Reported measurements

Nb2InC (P63/mmc) by measurement -> unit cell a = 3.17 Å, c = 14.37 Å
AlPO4 (orthorhombic (pseudotetragonal)) by measurement -> unit cell b = 7.078 Å
NaAg(NO2)2 (orthorhombic) by measurement -> unit cell a = 7.89 Å, b = 10.62 Å, c = 10.83 Å
Nb0.329Ni0.145Al0.526 (P63/mmc, polycrystal, MgZn2-type Laves) by measurement -> unit cell a = 4.984 Å, c = 8.252 Å
MgCa4Al4(PO4)6(OH)4(H2O)12 (montgomeryite, monoclinic) by measurement -> unit cell a = 10.023 Å
CaMn(SiO3)2 (johannsenite, clinopyroxene) by measurement -> unit cell a = 9.978 Å, b = 9.156 Å, c = 5.293 Å
MnNi0.6V1.4O4 (Fd-3m, spinel) by measurement -> unit cell a = 8.478 Å
Cs4P4O8S4 (triclinic cell) by measurement -> unit cell a = 7.784 Å, b = 7.889 Å, c = 8.61 Å
(NH4)3F(MoO(O2)F4) (powder) by measurement -> unit cell a = 16.521 Å, b = 15.956 Å, c = 6.793 Å
Na3HP2O7(H2O)9 by measurement -> unit cell a = 8.59 Å, b = 31.65 Å, c = 6.13 Å
GdCrO3 (orthorhombic) by measurement -> unit cell a = 5.312 Å, c = 7.606 Å
SrTiO3 (Pm-3m, powder, cubic perovskite, powder annealed at 1200 C) by measurement -> unit cell a = 3.905 Å
SnI4(S8)2 (orthorhombic) by measurement -> unit cell a = 20.83 Å
YP (Fm-3m, NaCl type) by measurement -> unit cell a = 5.661 Å
UBe12.95Cu0.05 (powder, nominal composition, same arc cast and annealed, 298 K) by measurement -> unit cell a = 10.257 Å
La6NiGe2S14 (hexagonal) by measurement -> unit cell a = 10.308 Å
HgI2 (yellow, HgBr2 type, orthorhombic) by measurement -> unit cell c = 13.76 Å
BiB3O6 by measurement -> unit cell a = 7.116 Å, b = 4.993 Å, c = 6.508 Å
La (Fm-3m, β, fcc, phase stable above 310 C) by measurement -> unit cell a = 5.303 Å
H2O (P63/mmc, ice Ih, 223 K) by measurement -> unit cell a = 4.51 Å, c = 7.347 Å
Cs3Yb2(NH2)9 (R-3c) by measurement -> unit cell a = 12.141 Å, c = 18.083 Å
CoZn13 (ξ, monoclinic) by measurement -> unit cell a = 13.306 Å, b = 7.535 Å, c = 4.992 Å
ZnSiP2 (I-42d, tetragonal) by measurement -> unit cell a = 5.407 Å, c = 10.451 Å
FeZnAlO4 (Fd-3m, spinel) by measurement -> unit cell a = 8.21 Å
Mg0.9046Co0.0954O (Fm-3m, powder, rock salt (MgO type), high-surface-area powder, outgassed at 1000 C, sealed in vacuo) by measurement -> unit cell a = 4.217 Å
NiBe (body-centred cubic) by measurement -> unit cell a = 2.608 Å
LaAl3(AsO4)2(OH)6 (arsenoflorencite-(La), trigonal) by measurement -> unit cell a = 7.032 Å, c = 16.515 Å
Ag7GeSe5I (cubic, 100 K) by measurement -> unit cell a = 10.968 Å
(NH4)Ga2Co(PO4)3(H2O)2 (monoclinic) by measurement -> unit cell a = 13.323 Å, b = 10.245 Å, c = 8.886 Å
Ca (Fm-3m, α (fcc), 298 K) by measurement -> unit cell a = 5.576 Å
SmCo2B2 (I4/mmm, 298 K) by measurement -> unit cell c = 9.671 Å
Mg2B14 (powder, MgAlB14 type) by measurement -> unit cell a = 5.97 Å, b = 8.125 Å, c = 10.48 Å